In the laboratory, Nb (293 K) shows a resistivity of 15.1 μΩ cm.
According to lab measurements, Pt0.807Ru0.193 (formula converted from nominal weight percent) has a resistivity of 43 μΩ cm.
In the laboratory, Pt0.9675Ni0.0325 (polycrystal, annealed) shows a resistivity of 12.7 μΩ cm.
According to lab measurements, TiC (Fm-3m, NaCl type) has a resistivity of 59.5 μΩ cm.
In the laboratory, Cu (commercial purity, typical value, 298 K) shows a resistivity of 1.7 μΩ cm.
According to lab measurements, Mo (1773 K) has a resistivity of 46 μΩ cm.
In the laboratory, Bi (polycrystal, annealed at 125 C, 273 K) shows a resistivity of 106.8 μΩ cm.
According to lab measurements, Ag (wire, 293 K) has a resistivity of 1.63 μΩ cm.
According to lab measurements, Gd (298 K) has a resistivity of 131 μΩ cm.
In the laboratory, Rh7B3 (293 K) shows a resistivity of 88 μΩ cm.
According to lab measurements, Zr (298 K) has a resistivity of 42.9 μΩ cm.
In the laboratory, Fe (Im-3m, bcc, 273 K) shows a resistivity of 8.6 μΩ cm.
In the laboratory, Sn shows a resistivity of 11.55 μΩ cm.
According to lab measurements, Mo (1300 K) has a resistivity of 31 μΩ cm.
In the laboratory, Cu0.878Au0.122 (70 wt% Cu, 350 K) shows a resistivity of 7.64 μΩ cm.
In the laboratory, Cu (polycrystal, ETP copper, annealed, 78 K) shows a resistivity of 0.24 μΩ cm.